| composition | Young's modulus [GPa], measured |
|---|---|
| SiC (platelets, tensile, in platelet plane) | 480 |